Measured properties

- Mn3O4 (cubic spinel (β), 1543 K): unit cell (experimental) a = 8.68 Å